Reported measurements

| composition | magnetic order, experimental |
|---|---|
| NdNiO3 (orthorhombic) | antiferromagnetic |
| Mn4.95Fe0.05Ge3 (P63/mcm, D8_8, 10 K) | ferromagnetic |